Measured properties

Experiment gives SrO (film, 3d5/2, for Sr) a core-level binding energy of 132.1 eV.

Experiment gives MoO3 (film, 3d5/2, in 30 mol% MoO3/WO3 composite film, for Mo) a core-level binding energy of 233.22 eV.

Experiments find that Cu2O (Cu 2p3/2, for Cu) has a core-level binding energy of 932.3 eV.

Experiments find that KF (2p3/2, charging-corrected, relative to vacuum, for K) has a core-level binding energy of 297.9 eV.

Experiments find that KBrO3 (2p3/2, for Br) has a core-level binding energy of 1553.9 eV.

Experiment gives Ta2O5 (O 1s, for O) a core-level binding energy of 530.5 eV.

Experiments find that GaN (P63mc, film, wurtzite, 1s, ultrathin printed film, for N) has a core-level binding energy of 397.6 eV.

Experiments find that In (4p, doublet unresolved, for In) has a core-level binding energy of 73.5 eV.